Experiments find that As2S3 (orpiment, 298.15 K) has a standard entropy of 164 J/(mol K). Experiment gives Hg2(N3)2 (298 K) a standard entropy of 208.8 J/(mol K).